{"formula": "Na3.9Sm0.6P0.3Si2.7O9 (ceramic, Na5SmSi4O12 type (N5), total conductivity including grain boundaries, unimplanted glass-ceramic, for Na, 298 to 623 K)", "source": "measured", "activation energy of ionic conduction [kJ/mol]": 27.6}
{"formula": "Na4.2Y0.6Ge0.3Si2.7O9 (ceramic, Na5YSi4O12 type, grain part, glass-ceramic crystallized 1000 C 5 h, for Na)", "source": "measured", "activation energy of ionic conduction [kJ/mol]": 19.3}
{"formula": "Na3PS4 (cubic, glass-ceramic heat-treated at 270 C, for Na)", "source": "measured", "activation energy of ionic conduction [kJ/mol]": 27}
{"formula": "Li2B12H12 (for Li)", "source": "measured", "activation energy of ionic conduction [kJ/mol]": 44}